[lab-measured] UN (Fm-3m, NaCl type, for N, 1773 to 2173 K): activation energy of diffusion = 2.385 eV